Laboratory data

| compound | static permittivity, measured |
|---|---|
| BaLa2Ti4O12 (ceramic, microwave frequency) | 109 |
| AlN (ceramic, at 1 MHz, 99.8% purity) | 8.8 |
| ZnO (film, film on glass or sapphire, SAW material) | 8.5 |
| Na0.5Bi4.5Ti4O15 (ceramic, 0.1 Mn-doped, hot-forged, grain-oriented (F = 0.98), poled, eps33 at constant stress) | 149 |
| Al2O3 (ceramic, 99% Al2O3, approximate, microwave substrate) | 9.7 |
| LaAlO3 (pseudo-cubic, at 15 GHz, pseudo-cubic axes, along [100], 298 K) | 24 |
| CaF2 (film, epitaxial on Si(100)) | 6.3 |
| GaPO4 (alpha-quartz type, unclamped, at 1 kHz, along c, 298 K) | 6.6 |
| BeO (ceramic, technical insulator ceramic, not fully dense, 300 K) | 6 |
| ZnO (low-frequency, along c) | 8.8 |
| SiO2 (quartz, ST cut, X propagation, surface-wave orientation) | 4.5 |
| Ba3ZnSb2O9 (ceramic, at 7.7 GHz) | 13 |